Some typical values of the bandgap are 0 eV for OsNb and 0 eV for Nb₃Ag.